- NaBi(MoO4)2 (scheelite type, along [110]): longitudinal speed of sound (experimental) 4.5 km/s
- Al2O3: longitudinal speed of sound (experimental) 11 km/s
- B4C (ceramic, density 2.516 g/cm3): longitudinal speed of sound (experimental) 14 km/s
- SiO2 (quartz, bulk (plate) velocity, X-cut, along a): longitudinal speed of sound (experimental) 5.7 km/s
- Na0.71Ca0.29Al1.29Si2.71O8 (oligoclase, along [101]): longitudinal speed of sound (experimental) 5.5 km/s
- RbCl (Fm-3m, rock salt, Hill average from single-crystal stiffnesses, 295 K): longitudinal speed of sound (experimental) 3.1 km/s
- NaCl (298 K): longitudinal speed of sound (experimental) 4.6 km/s
- SrTiO3 (cubic, along [100], 298 K): longitudinal speed of sound (experimental) 7.9 km/s